Task: give the experimental result for Au (drawn, annealed, 293 K).
Answer: density 19 g/cm³

Q: What density has been measured for Ag2S (P21/c, acanthite, given as specific gravity)?
A: 7.2 g/cm³.

Task: give the experimental result for Eu (cubic, 293 K).
Answer: density 5.2 g/cm³

Task: give the experimental result for B4C (ceramic, typical polycrystalline ceramic).
Answer: density 2.5 g/cm³

Task: give the experimental result for Al3(PO4)2(OH)3(H2O)5 (wavellite, specific gravity).
Answer: density 2.3 g/cm³

Task: give the experimental result for Rb2S.
Answer: density 2.9 g/cm³

Task: give the experimental result for Na2Mg3Al2Si8O22(OH)2 (glaucophane).
Answer: density 2.9 g/cm³

Task: give the experimental result for Y.
Answer: density 4.5 g/cm³

Q: What density has been measured for Na2SO3(H2O)7 (monoclinic, 288 K)?
A: 1.5 g/cm³.

Q: What density has been measured for MgB2O4(H2O)3 (P42, tetragonal)?
A: 2.3 g/cm³.

Task: give the experimental result for BaMnS2 (Pnma, SrZnO2 type).
Answer: density 4.1 g/cm³

Task: give the experimental result for Fe3Al2(SiO4)3 (Ia-3d, almandine).
Answer: density 4.3 g/cm³

Q: What density has been measured for KCa4Si8O20F(H2O)8 (apophyllite, printed as specific gravity)?
A: 2.3 g/cm³.

Q: What density has been measured for Al2SiO5 (Pnma, sillimanite, approximate)?
A: 3.2 g/cm³.

Q: What density has been measured for U (α, high purity, given as specific gravity)?
A: 19 g/cm³.

Q: What density has been measured for CaMoO4 (powellite, tetragonal)?
A: 4.3 g/cm³.

Task: give the experimental result for CaWO4 (I41/a, scheelite, specific gravity, natural gem mineral).
Answer: density 6.1 g/cm³

Task: give the experimental result for PCl5 (P4/n, tetragonal, X-ray density).
Answer: density 2.1 g/cm³

Q: What density has been measured for Ti (printed as specific gravity)?
A: 4.5 g/cm³.

Q: What density has been measured for Eu2SnS5 (orthorhombic)?
A: 5.2 g/cm³.

Task: give the experimental result for Fe3O4 (Fd-3m, magnetite (spinel)).
Answer: density 5.2 g/cm³

Q: What density has been measured for TiO2?
A: 4.3 g/cm³.

Q: What density has been measured for PdCl2 (orthorhombic, 291 K)?
A: 4 g/cm³.

Task: give the experimental result for LaSF (P4/nmm, tetragonal PbFCl type).
Answer: density 5.6 g/cm³

Task: give the experimental result for MgNH4PO4(H2O)6 (Pmn21, struvite).
Answer: density 1.7 g/cm³

Q: What density has been measured for MnFe2O4 (Fd-3m, jakobsite, natural mineral)?
A: 4.7 g/cm³.

Task: give the experimental result for TiB2 (298 K).
Answer: density 4.5 g/cm³

Q: What density has been measured for KAlSi3O8 (orthoclase, specific gravity of mineral)?
A: 2.6 g/cm³.

Q: What density has been measured for Pb4As2S7 (jordanite, 298 K)?
A: 6.3 g/cm³.

Task: give the experimental result for Ce (from melt electrolysis, 288 K).
Answer: density 6.8 g/cm³

Q: What density has been measured for ZrS2 (hexagonal, 298 K)?
A: 3.8 g/cm³.

Task: give the experimental result for ZnS (F-43m, sphalerite).
Answer: density 4 g/cm³